[lab-measured] B2LuOs (B2LuRu type): superconducting temperature = 2.66 K
[lab-measured] NbC (carbon-implanted NbC0.89 surface layer, annealed at 1100 C, C/Nb near 1 not exactly stated): superconducting temperature = 11.7 K
[lab-measured] SN (linear polymer (SN)x): superconducting temperature = 0.33 K
[lab-measured] YBa2Cu3O7 (film, high-fluence PLD film on 10.5 degree vicinal LaAlO3, transition width 0.7 K): superconducting temperature = 90.1 K